Values from experiment

Sb (along a, 298 K) | measured | resistivity 43 μΩ cm
Cu (polycrystal, annealed wire) | measured | resistivity 1.7 μΩ cm
As (ideal, residual resistivity subtracted, 100 K) | measured | resistivity 6.4 μΩ cm
Sc (P63/mmc, hcp, along c, 298 K) | measured | resistivity 30 μΩ cm
Al0.9448Mg0.0552 (273 K) | measured | resistivity 5 μΩ cm
Ni0.799Fe0.170Mo0.031 (γ, 79 wt% Ni, 5 wt% Mo supermalloy) | measured | resistivity 60 μΩ cm
Pd (Fm-3m, fcc, 295 K) | measured | resistivity 11 μΩ cm
Ni (333.15 K) | measured | resistivity 8.7 μΩ cm
Nb (bcc) | measured | resistivity 14 μΩ cm
Fe0.68Ni0.32 (polycrystal, 298 K) | measured | resistivity 83 μΩ cm
Cu2SnTe3 (conductivity, metallic, 298 K) | measured | resistivity 71 μΩ cm
Pu0.934Ga0.066 (δ, 853 K) | measured | resistivity 110 μΩ cm
Cu (588 K) | measured | resistivity 3.8 μΩ cm
TiN (Fm-3m, rock-salt) | measured | resistivity 25 μΩ cm
TiN (film, sputtered 0.1 um film, stoichiometric) | measured | resistivity 165 μΩ cm
W0.99Al0.01 (film, sputtered 1000 A thick film, annealed at 800 C) | measured | resistivity 40 μΩ cm
Ag (film, high-purity plasma-enhanced CVD film) | measured | resistivity 2 μΩ cm
Al (printed as conductivity, 273 K) | measured | resistivity 2.5 μΩ cm
Cu0.030Au0.970 (1 wt% Cu, 300 K) | measured | resistivity 3.6 μΩ cm
MgZn5 (polycrystal, electrical conductivity, deformed sample, 103 K) | measured | resistivity 11 μΩ cm
YBa2Cu3O7 (90 K superconducting crystals, in the basal plane, 290 K) | measured | resistivity 150 μΩ cm
Os (polycrystal, 100 K) | measured | resistivity 1.9 μΩ cm
Pt (99.99+% pure, 293 K) | measured | resistivity 10 μΩ cm
Cu (fcc) | measured | resistivity 1.6 μΩ cm